Laboratory data

formula, source, Curie-Weiss temperature [K]
LiCrS2, lab-measured, -276
"TmPt2Al3 (Cmmm, YPt2Al3 type)", lab-measured, 12.8
"Co2ZrSn (Fm-3m, L2_1)", lab-measured, 449
FeO, lab-measured, -570